Values from experiment

- Cd (heat of sublimation, 0 K): cohesive energy (measured) 26.8 kcal/mol
- Tl (heat of atomization at 298 K, 298 K): cohesive energy (measured) 43 kcal/mol
- Ga (orthorhombic, sublimation enthalpy to monatomic gas, 298.15 K): cohesive energy (measured) 66.2 kcal/mol
- Tb (enthalpy of atomisation at 298 K, 298 K): cohesive energy (measured) 93 kcal/mol
- S (heat of formation of gaseous atoms): cohesive energy (measured) 67 kcal/mol
- Mn (enthalpy of atomization at 300 K, 300 K): cohesive energy (measured) 67 kcal/mol
- Re (enthalpy of atomization at 298 K, 298 K): cohesive energy (measured) 185 kcal/mol
- PbCl2: cohesive energy (measured) 191.2 kcal/mol
- SrI2 (experimental atomization energy per formula unit): cohesive energy (measured) 225.5 kcal/mol
- Hf (P63/mmc, hcp, heat of sublimation): cohesive energy (measured) 160 kcal/mol
- AlN (atomization energy per formula unit): cohesive energy (measured) 266 kcal/mol
- Cd (heat of sublimation at 25 C, 298 K): cohesive energy (measured) 26.8 kcal/mol